composition, source, Poisson's ratio
Al23O27N5 (ceramic), measured, 0.25
Si3N4 (298 K), measured, 0.25
"SiC (ceramic, alpha, sintered, 298 K)", measured, 0.14
"Ti3GeC2 (polycrystal, 298 K)", measured, 0.2
"ZrO2 (ceramic, tetragonal)", measured, 0.32
GeS4 (amorphous), measured, 0.27
"Ti (polycrystal, commercially pure, as cast, 298 K)", measured, 0.34
Lu, measured, 0.27
"SiC (ceramic, β, sintered, General Electric, 298 K)", measured, 0.16
Ta, measured, 0.33
"U (polycrystal, alpha, alpha rolled at 630 C, 298 K)", measured, 0.2
"PbF2 (Fm-3m, β)", measured, 0.33